Experimental results

[lab-measured] MgO (>99.9% purity, 573 K): thermal conductivity = 16 W/(m K)
[lab-measured] Ce (polycrystal, 1000 K): thermal conductivity = 22 W/(m K)
[lab-measured] C (Fd-3m, diamond, type I, 300 K): thermal conductivity = 990 W/(m K)
[lab-measured] YAlO3 (laser crystal, Nd-doped): thermal conductivity = 11 W/(m K)
[lab-measured] Mg (smoothed by polynomial fit, 298 K): thermal conductivity = 156 W/(m K)
[lab-measured] AlN (ceramic, sintered substrate, nominal value): thermal conductivity = 200 W/(m K)
[lab-measured] TiB2 (hexagonal): thermal conductivity = 96 W/(m K)
[lab-measured] ZrSiO4 (ceramic, zircon): thermal conductivity = 6.9 W/(m K)
[lab-measured] Sn (150 K): thermal conductivity = 78 W/(m K)
[lab-measured] Nb (superconducting state, typical, depends on purity, 1 K): thermal conductivity = 6 W/(m K)
[lab-measured] Cu (residual resistivity ratio 300, 200 K): thermal conductivity = 415 W/(m K)
[lab-measured] Fe (alpha (bcc), 99.9+% purity, 273 K): thermal conductivity = 84 W/(m K)
[lab-measured] Au0.107Cu0.893 (373 K): thermal conductivity = 114 W/(m K)
[lab-measured] NiO (ceramic, 0% porosity, 1073 K): thermal conductivity = 5 W/(m K)
[lab-measured] Ru: thermal conductivity = 105 W/(m K)
[lab-measured] VN (zero porosity, 293 K): thermal conductivity = 11 W/(m K)
[lab-measured] La0.5Nd0.5MgAl11O19 (ceramic, lowest value): thermal conductivity = 1.9 W/(m K)
[lab-measured] SnO2 (ceramic, approximate typical value, dense, fine-grained, 773 K): thermal conductivity = 10 W/(m K)
[lab-measured] Pb (223 K): thermal conductivity = 38 W/(m K)
[lab-measured] Ni (99.9% pure, 473 K): thermal conductivity = 73 W/(m K)
[lab-measured] BeO (ceramic, α, ~99% pure, 293 K): thermal conductivity = 197 W/(m K)
[lab-measured] C (graphite, pyrolytic, along c, 800 K): thermal conductivity = 2 W/(m K)
[lab-measured] EuB6 (363 K): thermal conductivity = 19 W/(m K)
[lab-measured] BN (ceramic, cubic, 298 K): thermal conductivity = 200 W/(m K)